Measured properties

- SiO2 (P42/mnm, stishovite, from room-temperature mean sound velocity, elastic): Debye temperature (lab-measured) 1217 K
- FeS2 (from liquid-helium-range heat capacity, calorimetric): Debye temperature (lab-measured) 637 K
- MoSi2 (Bloch-Grüneisen fit, current along given direction, along [001], resistivity): Debye temperature (lab-measured) 600 K
- Re (approximate value): Debye temperature (lab-measured) 275 K
- V3Ir (A15): Debye temperature (lab-measured) 460 K
- Ag: Debye temperature (lab-measured) 225 K
- Y (from heat capacity at T near half the Debye temperature, calorimetric): Debye temperature (lab-measured) 230 K
- UIn3 (Pm-3m, powder, AuCu3 type, approximate, not corrected for antiferromagnetic contribution, calorimetric, 0 K): Debye temperature (lab-measured) 174 K
- W (from specific heat between 1/2 and 3/4 of the Debye temperature, calorimetric): Debye temperature (lab-measured) 315 K
- CrB2: Debye temperature (lab-measured) 726 K
- Co (calorimetric): Debye temperature (lab-measured) 452 K
- Co (elastic): Debye temperature (lab-measured) 446 K
- Pb (low-temperature limit, calorimetric): Debye temperature (lab-measured) 105 K
- Fe0.7Y0.3 (amorphous, Debye-model fit to isomer shift, 4.2-300 K, melt-spun ribbon): Debye temperature (lab-measured) 465 K
- GaAs (F-43m, sphalerite): Debye temperature (lab-measured) 303 K
- Ho (calorimetric, 298 K): Debye temperature (lab-measured) 161 K
- YAl2 (Fd-3m, MgCu2 type, from Bloch-Grüneisen fit to resistivity, resistivity): Debye temperature (lab-measured) 289 K
- Si (for T near half the Debye temperature, calorimetric): Debye temperature (lab-measured) 630 K
- Pr (α, value at 0 K, elastic): Debye temperature (lab-measured) 153 K
- Na (fit of Debye model to heat capacity, calorimetric): Debye temperature (lab-measured) 172 K
- Pb (fit to 10-300 K data, corrected from isotope to natural element): Debye temperature (lab-measured) 104 K
- Cu (value at absolute zero): Debye temperature (lab-measured) 342 K
- Cs (low-temperature limit, approximate): Debye temperature (lab-measured) 38 K
- LuCu2Si2 (low-temperature limit, calorimetric): Debye temperature (lab-measured) 376 K
- InP (referred to 0 K): Debye temperature (lab-measured) 322 K
- Tc (P63/mmc, hcp, 298 K): Debye temperature (lab-measured) 422 K
- Yb (α, value at 0 K, elastic): Debye temperature (lab-measured) 118 K
- ThNi3Al2 (polycrystal, calorimetric): Debye temperature (lab-measured) 393.5 K
- Fe (α, 300 K): Debye temperature (lab-measured) 373 K
- Ag (mostly from low-temperature calorimetry): Debye temperature (lab-measured) 225 K
- NaCl: Debye temperature (lab-measured) 310 K
- Ar (fcc, from entropy at T, at the zero-pressure volume, calorimetric, 70 K): Debye temperature (lab-measured) 72.44 K